According to lab measurements, Nd2O3 (gate dielectric) has a static permittivity of 27. In the laboratory, Bi1.5ZnNb1.5O7 (film, pulsed laser deposited at 100 C, gate insulator) shows a static permittivity of 70. In the laboratory, In2Te3 (298 K) shows a static permittivity of 16. In the laboratory, C (Fd-3m, diamond, at high frequency) shows a static permittivity of 5.7. In the laboratory, Mg2SiO4 (forsterite, 298 K) shows a static permittivity of 6.2. In the laboratory, Ta2O5 (amorphous, film, sputtered, 230 nm thick, annealed at 150 C) shows a static permittivity of 22.6. In the laboratory, CaBi4Ti4O15 (ceramic, 298 K) shows a static permittivity of 139. In the laboratory, Na0.5K0.5Nb0.995Mn0.005O3 (flux grown) shows a static permittivity of 424. According to lab measurements, Mn(NH4)2(SO4)2(H2O)6 (along b) has a static permittivity of 5.91. According to lab measurements, LiNbO3 (3m, unclamped, congruent Li/Nb=0.972, along c) has a static permittivity of 27.8. According to lab measurements, CsBr (300 K) has a static permittivity of 6.68. In the laboratory, AlN (P63mc, film, wurtzite, polycrystalline film on Pt, clamped by substrate, along c) shows a static permittivity of 10.2. According to lab measurements, CaLi0.3333Ta0.6667O3 (ceramic, microwave frequency, oxygen-deficient) has a static permittivity of 24. In the laboratory, Al2O3 (R-3c, sapphire, 1 kHz to 1 GHz, in the basal plane, 298 K) shows a static permittivity of 9.3. In the laboratory, KBr (at 1592 Hz, along [100], 300 K) shows a static permittivity of 4.8808. In the laboratory, SiO2 (amorphous, fused quartz) shows a static permittivity of 4. According to lab measurements, Si (approximate value) has a static permittivity of 11.8. According to lab measurements, GaSb has a static permittivity of 14.8. According to lab measurements, PbZr0.45Ti0.55O3 (film, at 1 kHz, oriented film, along [100]) has a static permittivity of 650. In the laboratory, Na0.5K0.5NbO3 (ceramic, poled ceramic, parallel to poling field, stress-free) shows a static permittivity of 500. In the laboratory, Fe2O3 (hematite, at radio frequency) shows a static permittivity of 25. In the laboratory, Ba0.4Sr0.6TiO3 (film, at 1 MHz, annealed, on LaAlO3, 300 K) shows a static permittivity of 4660. According to lab measurements, TiO2 (I41/amd, anatase, at MHz frequencies, 298 K) has a static permittivity of 31. According to lab measurements, PbTiO3 (tetragonal perovskite, constant stress, along c, 298 K) has a static permittivity of 80. In the laboratory, Al2O3 (ceramic, at 8.5 GHz, hot-pressed, density 3.84 g/cm3) shows a static permittivity of 10. In the laboratory, Al2O3 (R-3c, α (corundum), 10^3 to 10^10 Hz, along c, 298 K) shows a static permittivity of 11.5. In the laboratory, Ba2NaNb5O15 (orthorhombic, tungsten bronze type, along b, 298 K) shows a static permittivity of 228. According to lab measurements, ZnSe (F-43m, zincblende) has a static permittivity of 9.1. According to lab measurements, (Na0.5K0.5NbO3)0.9825(BiScO3)0.0175 (at 1 kHz, approximate) has a static permittivity of 1000. In the laboratory, PbS (Fm-3m, rocksalt, 300 K) shows a static permittivity of 150. In the laboratory, K0.5Na0.5NbO3 (ceramic, hot pressed, 99.33% dense) shows a static permittivity of 700. In the laboratory, LiTaO3 (at 1 kHz, pyroelectric element) shows a static permittivity of 47.